When NaF (Fm-3m, NaCl type) is measured, the bulk modulus is 45 GPa.
Researchers measured MgF2 (P42/mnm, polycrystal, rutile, isothermal, 298 K) and found that its bulk modulus is 99.57 GPa.
Researchers measured NaF and found that its bulk modulus is 47.5 GPa.
Researchers measured Si (low-temperature limit) and found that its bulk modulus is 99.22 GPa.